Laboratory data

## MgSiO3 (enstatite)
Experimental results
unit cell: a = 8.829 Å, b = 18.228 Å, c = 5.192 Å

## YBa2Cu3O7 (film, orthorhombic, epitaxial c-axis film on (100) SrTiO3)
Experimental results
unit cell: c = 11.68 Å

## BaAl2O4 (P63, hexagonal P6_3, 298 K)
Experimental results
unit cell: a = 10.449 Å, c = 8.793 Å

## Y2Co14BH2.3 (P42/mnm, tetragonal, 298 K)
Experimental results
unit cell: a = 8.65 Å, c = 11.71 Å